- KBr (Fm-3m, rock-salt, approximate): band gap (experimental) 7.5 eV
- Si (80 K): band gap (experimental) 1.17 eV
- NaI (at zone centre, hydrogenic extrapolation of exciton lines, exciton series limit, 85 K): band gap (experimental) 5.86 eV
- Pb3P2S8 (cubic, indirect): band gap (experimental) 2.4 eV
- KBa2Ta3O10 ((100) layered perovskite): band gap (experimental) 3.5 eV
- ZnO (A exciton energy plus binding energy, forming gas annealed, photoluminescence, 10 K): band gap (experimental) 3.44 eV
- Si0.8Ge0.2 (film, layer on Si(100)): band gap (experimental) 1.0 eV
- RuS2 (indirect): band gap (experimental) 1.3 eV
- C (film, AB-stacked bilayer graphene, epitaxial bilayer on SiC(0001), gap opened by interface dipole, n-doped): band gap (experimental) 0.1 eV
- K4Nb6O17 (approximate value): band gap (experimental) 3.3 eV
- K0.66Sn4.82Bi11.18Se22 (approximate): band gap (experimental) 0.12 eV
- HgI2 (α (red, tetragonal)): band gap (experimental) 2.13 eV